Experimental results

Researchers measured Ga2O3 (amorphous, film, 1.3e+14 carriers per cm³, Cu-doped, p-type, sample 1, Hall) and found that its hole mobility is 0.62 cm²/(V s).
Researchers measured Sb2Te3 (R-3m, tetradymite, 298 K) and found that its hole mobility is 360 cm²/(V s).
Researchers measured Ge (300 K) and found that its hole mobility is 1700 cm²/(V s).
Researchers measured GaN and found that its hole mobility is 10 cm²/(V s).
Researchers measured Ge0.88Mn0.12Te (polycrystal, 4.5e+21 carriers per cm³, rhombohedral, 298 K) and found that its hole mobility is 3.8 cm²/(V s).
Researchers measured InAs (maximum (intrinsic or purest) value, 300 K) and found that its hole mobility is 450 cm²/(V s).
When C (diamond, boron-doped, approximate maximum value, 298 K) is measured, the hole mobility is 2000 cm²/(V s).
Researchers measured RhAs3 (1e+19 carriers per cm³, skutterudite, 298 K) and found that its hole mobility is 2370 cm²/(V s).
Researchers measured SiC (P63mc, 4H, maximum, 300 K) and found that its hole mobility is 120 cm²/(V s).
Researchers measured SiC (purest material, drift, 300 K) and found that its hole mobility is 40 cm²/(V s).
When GaAs (weak doping limit, 300 K) is measured, the hole mobility is 400 cm²/(V s).
When ZnCr2Se4 (Fd-3m, 3.3e+15 carriers per cm³, spinel, doped with 0.4 at% In, not annealed, Hall, 298 K) is measured, the hole mobility is 1 cm²/(V s).
When Hg0.75Cd0.25Te (film, p-type epitaxial layer, Hall, 30 K) is measured, the hole mobility is 400 cm²/(V s).
Researchers measured AlN (P63mc, wurtzite, p-type, doped with Al2OC, flagged as uncertain by authors, 290 K) and found that its hole mobility is 14 cm²/(V s).
Researchers measured Cu2S (β, hexagonal chalcocite, Cu excess, 473 K) and found that its hole mobility is 0.29 cm²/(V s).
Researchers measured InAs (intrinsic, 298 K) and found that its hole mobility is 600 cm²/(V s).
When ZnTe (298 K) is measured, the hole mobility is 100 cm²/(V s).
Researchers measured GaAs (F-43m, zincblende, undoped, 300 K) and found that its hole mobility is 450 cm²/(V s).
When C (Fd-3m, diamond, synthetic, boron-doped, NA-ND 5.7e16 cm-3, 300 K) is measured, the hole mobility is 800 cm²/(V s).
When GaAs (2.3e+16 carriers per cm³, p-type, neutron transmutation doped, compensated, annealed 830 C, Hall, 298 K) is measured, the hole mobility is 360 cm²/(V s).
Researchers measured Ge (approximate value, 298 K) and found that its hole mobility is 1800 cm²/(V s).
When GaP (F-43m, film, zincblende, LPE-grown layer, maximum mobility, Hall, 298 K) is measured, the hole mobility is 135 cm²/(V s).
Researchers measured Ge (early material, approximate, Hall, 298 K) and found that its hole mobility is 1700 cm²/(V s).
When SiC (P63mc, 2.5e+15 carriers per cm³, 6H, p-type, boron-doped, before irradiation, 298 K) is measured, the hole mobility is 27 cm²/(V s).
Researchers measured GaAs (F-43m, zincblende) and found that its hole mobility is 420 cm²/(V s).
When CuCrO2 (film, p-type spray-pyrolysed film, 345 C) is measured, the hole mobility is 0.0064 cm²/(V s).
Researchers measured SnS (film, 4.1e+15 carriers per cm³, orthorhombic, p-type, polycrystalline film, Hall) and found that its hole mobility is 62 cm²/(V s).
When Sn (Fd-3m, α, diamond, typical moderately doped material, 300 K) is measured, the hole mobility is 2400 cm²/(V s).
When MgO (photoexcited holes, Hall) is measured, the hole mobility is 2 cm²/(V s).
Researchers measured ZnO (film, 8.4e+17 carriers per cm³, wurtzite, p-type, N-doped, MOVPE on sapphire, Hall) and found that its hole mobility is 4.5 cm²/(V s).
Researchers measured ZnO (film, 1e+16 carriers per cm³, p-type, N-doped, approximate, Hall, 298 K) and found that its hole mobility is 8 cm²/(V s).